Values from experiment

[experimental] NaBr (approximate, for Br): vacancy migration energy = 113 kJ/mol
[experimental] KCl (for K): vacancy migration energy = 75 kJ/mol
[experimental] Fe0.53Al0.47 (B2): vacancy migration energy = 169 kJ/mol
[experimental] NaCl (approximate, anion vacancy, for Cl): vacancy migration energy = 109 kJ/mol